As measured, (UO3)2(V2O5)3(H2O)15 (at 589 nm, middle principal value) is found to have a refractive index of 1.879. Sm2SiO4 (at 589 nm, least principal value) was studied experimentally, and its refractive index equals 1.85. Ca1.08Ce0.92Al0.72Fe2.17Mn0.07Ti0.14Si2.94O12(OH) (at 589 nm, epidote, natural, middle principal value) was studied experimentally, and its refractive index equals 1.855. Cr2O3 (at 589 nm, pigment, single value) was studied experimentally, and its refractive index equals 2.5. As measured, GaP (near band-gap wavelength) is found to have a refractive index of 3.45. As measured, ZnS (at 15000 nm) is found to have a refractive index of 2.106. As measured, Na3K3(SO4)3 (at 589 nm, in the basal plane) is found to have a refractive index of 1.49. As measured, LiAlSi2O6 (at 589 nm, α-spodumene, native mineral, greatest principal value) is found to have a refractive index of 1.68. As measured, MgF2 (film, approximate value, antireflection coating) is found to have a refractive index of 1.38. CaAl2Si6O16(H2O)5 (epistilbite, red light, middle principal value) was studied experimentally, and its refractive index equals 1.51. As measured, Tb2O3 (film, at 700 nm) is found to have a refractive index of 1.94. As measured, Zn3(PO4)2(H2O)4 (at 589 nm, parahopeite, greatest principal value) is found to have a refractive index of 1.637. C0.75H0.25 (amorphous, film, at 2000 nm, a-C:H, 89% sp3) was studied experimentally, and its refractive index equals 1.82. As measured, TiO2 (film, at 550 nm, substrate at 473 K) is found to have a refractive index of 2.3. As measured, Zn3P2 (film, near infrared, evaporated film) is found to have a refractive index of 3.3. As measured, Tl2Zn(SO4)2(H2O)6 (at 589 nm, monoclinic, middle principal value) is found to have a refractive index of 1.6094. As measured, Cu2O (amorphous, at 486 nm, artificial) is found to have a refractive index of 2.963. As measured, FeWO4 (at 589 nm, ferberite, least principal value) is found to have a refractive index of 2.255. As measured, CuCl (F-43m, at 5300 nm, zincblende) is found to have a refractive index of 1.895. K8CaSi10O25 (at 589 nm, hexagonal, along c) was studied experimentally, and its refractive index equals 1.537. As measured, Hg2OCl2 (at 589 nm, least principal value) is found to have a refractive index of 2.19. As measured, Cr (at 8060 nm, 298 K) is found to have a refractive index of 11.81. As measured, ZrSiO4 (at 589 nm, metamict zircon, low zircon, heavily radiation-damaged) is found to have a refractive index of 1.81. CsNd(SO4)2(H2O)4 (P21/c, at 665 nm, greatest principal value) was studied experimentally, and its refractive index equals 1.552. MgSiO3 (Pbca, at 589 nm, orthopyroxene, middle principal value) was studied experimentally, and its refractive index equals 1.653. As measured, Na2H2P2O7(H2O)6 (single listed value) is found to have a refractive index of 1.4645. As measured, Te (film, at 4000 nm, 298 K) is found to have a refractive index of 5. As measured, MgCO3(H2O)2 (at 589 nm, barringtonite, triclinic, single value) is found to have a refractive index of 1.473. As measured, LaF3 (at 546.07 nm, hexagonal, in the basal plane) is found to have a refractive index of 1.606. Be3Al2Si6O18 (at 589 nm, beryl (emerald), synthetic crystal, greatest principal value) was studied experimentally, and its refractive index equals 1.564. Ca10(PO4)6(CO3)(H2O) (at 589 nm, carbonate-apatite, along c) was studied experimentally, and its refractive index equals 1.598. As measured, AlPO4(H2O)2 (at 589 nm, variscite, approximate value, middle principal value) is found to have a refractive index of 1.57.